{"formula": "BeO (298 K)", "source": "lab-measured", "heat capacity [J/(mol K)]": 26}
{"formula": "Be (listed as c_v, 293 K)", "source": "lab-measured", "heat capacity [J/(mol K)]": 16}
{"formula": "Be (298 K)", "source": "lab-measured", "heat capacity [J/(mol K)]": 18}
{"formula": "Mn (293 to 373 K)", "source": "lab-measured", "heat capacity [J/(mol K)]": 28}
{"formula": "Yb (Fm-3m, fcc)", "source": "lab-measured", "heat capacity [J/(mol K)]": 27}
{"formula": "NaCl (300 K)", "source": "lab-measured", "heat capacity [J/(mol K)]": 49}
{"formula": "Al (mean over 0-100 C, 273 to 373 K)", "source": "lab-measured", "heat capacity [J/(mol K)]": 26}
{"formula": "Al (98.74% Al, impure sample, mean over range, 290 to 373 K)", "source": "lab-measured", "heat capacity [J/(mol K)]": 25}
{"formula": "B2O3 (crystalline, 298 K)", "source": "lab-measured", "heat capacity [J/(mol K)]": 62}
{"formula": "Pb", "source": "lab-measured", "heat capacity [J/(mol K)]": 29}
{"formula": "CsBr (cubic)", "source": "lab-measured", "heat capacity [J/(mol K)]": 52}
{"formula": "CuS (298 K)", "source": "lab-measured", "heat capacity [J/(mol K)]": 48}
{"formula": "As (crystalline, mean over temperature range, 294 to 341 K)", "source": "lab-measured", "heat capacity [J/(mol K)]": 26}
{"formula": "Si (99.2% Si, 273 K)", "source": "lab-measured", "heat capacity [J/(mol K)]": 19}
{"formula": "Eu (298 K)", "source": "lab-measured", "heat capacity [J/(mol K)]": 27}
{"formula": "SiO2 (hexagonal, 298 K)", "source": "lab-measured", "heat capacity [J/(mol K)]": 48}